MgTiO3
Band gap: 3.7 eV

La5Ti2CuS5O7
Band gap: 1.9 eV

Ti75Nb25
Band gap: 0 eV

CsLa2Ti2NbO10
Band gap: 3.85 eV